| Material | E_g (eV) |
|---|---|
| Li2CdSnSe4 | 2.2 |
| CdTe | 1.48 |